Mn2SiO4 (olivine, Hill average of single-crystal constants, 298 K) | measured | longitudinal speed of sound 6.988 km/s